Reported measurements

Ge (acceptor, for Cu, 15 K) by measurement -> defect level above the valence band 0.041 eV
GaP (acceptor (-/0), substitutional on cation site, for Cr) by measurement -> defect level above the valence band 1.1 eV
Ge (hole trap, assigned to interstitial Cu, quenched, for Cu) by measurement -> defect level above the valence band 0.23 eV
Ge (acceptor, first level, for Ag) by measurement -> defect level above the valence band 0.13 eV
Si (donor, interstitial Cr-substitutional B pair, p-type, for CrB pair) by measurement -> defect level above the valence band 0.28 eV
Si (acceptor, Zn- level (first of two), for Zn) by measurement -> defect level above the valence band 0.31 eV
Si (deep level of multiply occupiable impurity, for Cu) by measurement -> defect level above the valence band 0.24 eV
Si (for Fe-B complex) by measurement -> defect level above the valence band 0.1 eV
Si (for Cd) by measurement -> defect level above the valence band 0.55 eV
Ge (acceptor, second level, for Mn) by measurement -> defect level above the valence band 0.38 eV
GaAs (for Ga vacancy, 5 K) by measurement -> defect level above the valence band 0.58 eV
Si (Ni-related hole trap, for Ni) by measurement -> defect level above the valence band 0.18 eV